Measured properties

Ba8Ga16Sn30 (I-43m, clathrate-VIII, p-type, 298 K) was studied experimentally, and its thermal conductivity equals 0.7 W/(m K).
ZnSnAs2 (F-43m, sphalerite (high-temperature form)) was studied experimentally, and its thermal conductivity equals 7 W/(m K).
As measured, GeTe is found to have a thermal conductivity of 5.9 W/(m K).
As measured, Al2O3 (α, dense, 973 K) is found to have a thermal conductivity of 7.53 W/(m K).
As measured, HfB2 (ceramic, hot-pressed at 2000 C, no additive, 673 K) is found to have a thermal conductivity of 96.1 W/(m K).
Cs (high purity, 20 K) was studied experimentally, and its thermal conductivity equals 62 W/(m K).
Zr0.5Hf0.5CoSb0.8Sn0.2 (F-43m, half-Heusler, MgAgAs type, p-type, total, 1000 K) was studied experimentally, and its thermal conductivity equals 3.6 W/(m K).
LiH (in inert gas, 323 K) was studied experimentally, and its thermal conductivity equals 7.79 W/(m K).